La0.7Sr0.2Na0.1MnO3 (R-3c, ceramic, rhombohedral perovskite) | experimental | magnetic order ferromagnetic
MnS2 (cubic) | experimental | magnetic order antiferromagnetic
Dy (P63/mmc, hcp, below 85 K; helical from 85 to 179 K) | experimental | magnetic order ferromagnetic
U2N2As (hexagonal) | experimental | magnetic order antiferromagnetic